Experimental results

When ZnS (at 600 nm, β) is measured, the refractive index is 2.36. When CaWO4 (at 589 nm, scheelite, greatest principal value) is measured, the refractive index is 1.934. Researchers measured CaS2O6(H2O)4 (at 589 nm, rhombohedral, along c) and found that its refractive index is 1.5414. When Na3AlF6 (cryolite, visible light) is measured, the refractive index is 1.349. Researchers measured CdS (at 625 nm, along c, 293 K) and found that its refractive index is 2.484. Researchers measured SiO2 (amorphous, at 4e+06 nm, fused quartz, approximate, at 4 mm wavelength) and found that its refractive index is 1.94. When As2S3 (film, at 3800 nm) is measured, the refractive index is 2.41. When CaF2 (at 9429.1 nm, 293 K) is measured, the refractive index is 1.316. When NaCl (Fm-3m, at 70000 nm, rock salt) is measured, the refractive index is 4.2. When Mn5(AsO4)2(OH)4 (at 589 nm, middle principal value) is measured, the refractive index is 1.81. When FeZn(SO4)2(OH)(H2O)7 (P21/c, at 589 nm, zincobotryogen, least principal value) is measured, the refractive index is 1.542. Researchers measured CdS (below the absorption edge) and found that its refractive index is 2.3. Researchers measured TlI0.543Br0.457 (at 4000 nm, 298 K) and found that its refractive index is 2.382. Researchers measured LiNbO3 (at 633 nm, 3m, in the basal plane) and found that its refractive index is 2.286. Researchers measured Ru(NH3)4(NO)(OH)Cl2 (greatest principal value) and found that its refractive index is 1.83. When W (at 622 nm, bulk sample) is measured, the refractive index is 3.41. Researchers measured LiF (at 632 nm, 298 K) and found that its refractive index is 1.4. When LiNbO3 (at 600 nm, grown from stoichiometric melt, Li/Nb about 1.0, along c, 293 K) is measured, the refractive index is 2.2082. Researchers measured NaMg2Al3Si2O10(OH)2 (at 589 nm, preiswerkite, least principal value) and found that its refractive index is 1.56. When CaMgAl(PO4)2(OH)(H2O)4 (Pcca, at 589 nm, overite, middle principal value) is measured, the refractive index is 1.574. Researchers measured LiKSO4 (at 589 nm, hexagonal, along c) and found that its refractive index is 1.4717. Researchers measured LaF3 (film, at 550 nm, substrate at 300 C) and found that its refractive index is 1.65. When SiO2 (quartz, natural) is measured, the refractive index is 1.54. Researchers measured NaCaB5O6(OH)6(H2O)5 (at 589 nm, ulexite, single listed value) and found that its refractive index is 1.5.